Measured properties

Measurements on Co (2s, for Co) yield a core-level binding energy of 926 eV.

By experiment, one obtains for H2O (film, ice, 1s, solid water multilayer on Au(111), for O) a core-level binding energy of 534.3 eV.

Measurements on Ga2O3 (3d, for Ga) yield a core-level binding energy of 20 eV.

Measurements on Lu (4d5/2, for Lu) yield a core-level binding energy of 196 eV.

By experiment, one obtains for CaCO3 (2p1/2, C1s at 285.0 eV, for Ca) a core-level binding energy of 350.7 eV.

Measurements on Ca10(PO4)6(OH)2 (film, 2p, sputtered in O2, C 1s at 284.6 eV, for Ca) yield a core-level binding energy of 347.5 eV.

By experiment, one obtains for CaTiO3 (2p3/2, for Ca) a core-level binding energy of 346.6 eV.

Measurements on I (4d3/2, for I) yield a core-level binding energy of 50.6 eV.

By experiment, one obtains for CdO (O 1s, for O) a core-level binding energy of 529.2 eV.

Measurements on Na2SeO3 (3d, for Se) yield a core-level binding energy of 58 eV.

By experiment, one obtains for AlF3 (η (pyrochlore), Al 2p, main component, charge reference C 1s 285 eV, for Al) a core-level binding energy of 77.6 eV.

Measurements on Rh (3p3/2, for Rh) yield a core-level binding energy of 496.2 eV.

Measurements on Zn (3p1/2, for Zn) yield a core-level binding energy of 91.4 eV.

By experiment, one obtains for Au (4f7/2, calibration reference line, relative to Fermi level, for Au) a core-level binding energy of 83.8 eV.

By experiment, one obtains for Fe2O3 (2p3/2, C 1s set at 284.9 eV, for Fe) a core-level binding energy of 710.8 eV.

By experiment, one obtains for C (diamond, C 1s, survey scan, for C) a core-level binding energy of 285 eV.